Laboratory data

LiFePO4 (powder, olivine) by measurement -> unit cell a = 10.329 Å, b = 6.009 Å, c = 4.695 Å